Reported measurements

## Ag (highly purified specimen, 600 K)
Measured results
thermal conductivity: 4.12 W/(cm K)

## AlN (P63mc, ceramic, wurtzite, hot-pressed, oxygen 11e20 per cm3, 300 K)
Measured results
thermal conductivity: 0.74 W/(cm K)

## C (polycrystal, graphite, pyrographite, oriented crystallites, in the basal plane)
Measured results
thermal conductivity: 2 W/(cm K)

## InP (F-43m, zincblende, 300 K)
Measured results
thermal conductivity: 0.74 W/(cm K)

## Ca0.099Ba0.901TiO3 (sample density 5.6 g/cm3, 422.7 K)
Measured results
thermal conductivity: 0.0305 W/(cm K)

## Pt (fcc, 273 K)
Measured results
thermal conductivity: 0.717 W/(cm K)

## C (graphite, pyrolytic, recommended value, in the basal plane, 2000 K)
Measured results
thermal conductivity: 2.5 W/(cm K)

## BeO (alpha, 1000 K)
Measured results
thermal conductivity: 0.47 W/(cm K)

## Zr (purity at least 99.9%, 2000 K)
Measured results
thermal conductivity: 0.313 W/(cm K)

## SiC (F-43m, 1e+20 carriers per cm³, β)
Measured results
thermal conductivity: 1.3 W/(cm K)

## C (Fd-3m, diamond, type IIa, typical, 293 K)
Measured results
thermal conductivity: 26 W/(cm K)

## C (Fd-3m, diamond, type IIa, provisional value, 373.2 K)
Measured results
thermal conductivity: 17 W/(cm K)

## Pt (99.999% pure, recommended value, 80 K)
Measured results
thermal conductivity: 0.84 W/(cm K)

## Mo (473 K)
Measured results
thermal conductivity: 1.246 W/(cm K)

## CaCl2
Measured results
thermal conductivity: 0.04 W/(cm K)

## NbGe2 (P6222, CrSi2 type, 298 K)
Measured results
thermal conductivity: 0.31 W/(cm K)